Ge (Fd-3m, diamond, only one hole mass given) by measurement -> hole mass 0.37 m_e
GaP (300 K) by measurement -> hole mass 0.67 m_e
Cd3P2 by measurement -> hole mass 0.5 m_e
GaSb (along [100], heavy holes) by measurement -> hole mass 0.29 m_e
InP (F-43m, zincblende, split-off) by measurement -> hole mass 0.21 m_e
InAs (F-43m, zincblende, averaged over directions, light holes) by measurement -> hole mass 0.026 m_e
GaP (F-43m, sphalerite, near k = 0 along [111], heavy holes) by measurement -> hole mass 0.67 m_e
PbSe (300 K) by measurement -> hole mass 0.06 m_e